Reported measurements

Measurements on Na2S2O4 (1s, for Na) yield a core-level binding energy of 1071.2 eV.
By experiment, one obtains for B4.55C (R-3m, polycrystal, rhombohedral, B 1s, B-C bond component, for B) a core-level binding energy of 188.5 eV.
By experiment, one obtains for Sb (4d, for Sb) a core-level binding energy of 32 eV.
By experiment, one obtains for Al2O3 (amorphous, film, 1s, deconvoluted, mixed oxide scale on Ti-Al-N film oxidized at 850 C, for O) a core-level binding energy of 532.4 eV.
By experiment, one obtains for Ni2O3 (2p3/2, for Ni) a core-level binding energy of 855.7 eV.
Measurements on CdTe ((-1-1-1) face, 4d5/2, relative to valence band top, (111)B orientation, for Cd) yield a core-level binding energy of 10.145 eV.
Measurements on NaF (2p, for Na) yield a core-level binding energy of 33 eV.
By experiment, one obtains for Al2O3 (2p, referenced to adventitious C 1s at 284.9 eV, for Al) a core-level binding energy of 74.1 eV.